Experimental results

When Pd (293 K) is measured, the density is 12 g/cm³.
When Al2Si2O5(OH)4 (kaolinite) is measured, the density is 2.6 g/cm³.
When SiO2 (stishovite) is measured, the density is 4.3 g/cm³.
Researchers measured BaAl2(CO3)2(OH)4(H2O)3 (P-1, hydrodresserite) and found that its density is 2.8 g/cm³.
Researchers measured TiO2 (rutile, natural, 298 K) and found that its density is 4.2 g/cm³.
Researchers measured YbC2 and found that its density is 8.1 g/cm³.
When Zr(HPO4)2 (γ) is measured, the density is 2.8 g/cm³.
When Sb2O3 (senarmontite, specific gravity, natural mineral, 298 K) is measured, the density is 5.5 g/cm³.
Researchers measured CoF2(H2O)4 and found that its density is 2.2 g/cm³.
Researchers measured CaCe(CO3)2F (synchysite) and found that its density is 3.9 g/cm³.
When AgGaGeS4 (orthorhombic) is measured, the density is 4 g/cm³.
When Ni3Pb2S2 (R-3m, shandite, β, X-ray density, 298 K) is measured, the density is 8.9 g/cm³.
Researchers measured Gd2O2S (doped scintillator) and found that its density is 7.3 g/cm³.
Researchers measured BaSiO3(H2O)6 (298 K) and found that its density is 2.6 g/cm³.
When ZnSO4 is measured, the density is 3.8 g/cm³.
Researchers measured Be2SiO4 (phenakite, mineral specific gravity) and found that its density is 3 g/cm³.